{"formula": "Ca2Fe3O2(PO4)3(H2O)3 (mitridatite)", "source": "experimental", "unit cell": "a = 17.553 Å, b = 19.354 Å, c = 11.248 Å"}
{"formula": "Fe7Th2 (R-3m, β, Gd2Co7 type)", "source": "experimental", "unit cell": "a = 5.195 Å, c = 37.19 Å"}
{"formula": "LiCo0.5Mn0.5O2 (LiFeO2 type)", "source": "experimental", "unit cell": "a = 4.15 Å"}
{"formula": "SbCl5 (P63/mmc, hexagonal)", "source": "experimental", "unit cell": "a = 7.49 Å, c = 8.01 Å"}